## KCe(SO4)2(H2O) (P21/c, at 591 nm, middle principal value, 298 K)
Lab-measured results
refractive index: 1.588

## MgF2 (infrared range)
Lab-measured results
refractive index: 1.37

## NaAlSi2O6 (C2/c, at 589 nm, jadeite, least principal value)
Lab-measured results
refractive index: 1.64

## Cs2Ni(SO4)2(H2O)6 (at 434 nm, greatest principal value)
Lab-measured results
refractive index: 1.5266

## Pt(NH3)2(NO2)2 (at 589 nm, trans isomer, middle principal value)
Lab-measured results
refractive index: 1.779

## Y3Al5O12 (at 1064 nm, garnet)
Lab-measured results
refractive index: 1.818

## MgFe2O4 (at 671 nm, magnesioferrite, cubic)
Lab-measured results
refractive index: 2.35

## CaCO3 (R-3c, at 396 nm, calcite, relative to air, in the basal plane)
Lab-measured results
refractive index: 1.6833

## KB5O8(H2O)4 (at 589 nm, santite, single value given for orthorhombic crystal)
Lab-measured results
refractive index: 1.436

## CaMgSi2O6 (C2/c, at 486.1 nm, diopside, natural crystal from Ala, not iron-free, middle principal value)
Lab-measured results
refractive index: 1.685

## RbTiOAsO4 (at 486.13 nm, middle principal value, 293 K)
Lab-measured results
refractive index: 1.872

## AlN (at 589 nm, hexagonal, greatest principal value)
Lab-measured results
refractive index: 2.17

## KBr (at 480 nm)
Lab-measured results
refractive index: 1.56

## KBr (at 2000 nm)
Lab-measured results
refractive index: 1.538

## H6K3Al5(PO4)8(H2O)18 (at 589 nm, taranakite)
Lab-measured results
refractive index: 1.507

## Al2O3 (at 579.066 nm, sapphire, in the basal plane, 297 K)
Lab-measured results
refractive index: 1.7687